Measured properties

| composition | magnetic order, measured |
|---|---|
| DySb (Type II) | antiferromagnetic |